Measured properties

composition & method & transverse speed of sound [m/s] \\
\hline
GaAs (along [001], 4 K) & experiment & 3350 \\
Ge (polarised along [001], along [110], 298 K) & experiment & 3550 \\
ZnO (ceramic, microwave sintered, extrapolated to zero porosity) & experiment & 2840 \\
Na0.5K0.5NbO3 (ceramic, hot-pressed poled ceramic, constant D, 298 K) & experiment & 3760 \\
(PbS)1.18(TiS2)2 (polycrystal, VT2 mode, governed by intralayer bonding, textured polycrystal, in the basal plane) & experiment & 1840 \\
LaB6 (polarization [1-10], along [001], 300 K) & experiment & 4360 \\
Os (P63/mmc, hcp) & experiment & 3340 \\
Ba0.4Na0.2NbO3 (mm2, piezoelectrically stiffened, thickness-shear mode, along a) & experiment & 3640 \\
Zn4Si2O7(OH)2(H2O) (hemimorphite, single observed shear mode, near b-c plane; along = direction cosines, along [0.015,-0.713,0.701], 298 K) & experiment & 3410 \\
Zn4Si2O7(OH)2(H2O) (hemimorphite, single observed shear mode, near a-b plane; along = direction cosines, along [-0.998,-0.051,0.029], 298 K) & experiment & 2690 \\
Cd & experiment & 1690 \\
K0.8Na0.2NbO3 (poled along [001]C, polarised parallel to poling (c44D), along [100], 298 K) & experiment & 4470 \\
Al (Fm-3m, A1 (fcc)) & experiment & 3130 \\
C (diamond) & experiment & 12300 \\
Cu (Fm-3m, fcc) & experiment & 2300 \\
PbTe (Fm-3m, rock salt, along [100], 300 K) & experiment & 1260 \\